Measured properties

Researchers measured SiO2 (tridymite, above the low-high transformations, 873 to 973 K) and found that its linear thermal expansion coefficient is -1.7 10⁻⁶/K.